Laboratory data

[measured] HgPt (tetragonal): Debye temperature = 206 K
[measured] Kr (solid): Debye temperature = 69.1 K
[measured] Zn (low-temperature limit, calorimetric): Debye temperature = 310 K
[measured] Mg1.4Fe0.6SiO4 (γ (spinel), mean from high-temperature heat capacity, 350-700 K, calorimetric, 350 to 700 K): Debye temperature = 926 K
[measured] Sm (limiting value at 0 K; ultrasonic or calorimetric, not stated which): Debye temperature = 169.5 K
[measured] Al (calorimetric): Debye temperature = 389 K
[measured] Si (low-temperature limit, from T^3 law, calorimetric): Debye temperature = 640 K
[measured] PbTe (powder, from fit of thermal expansion V(T), diffraction): Debye temperature = 129 K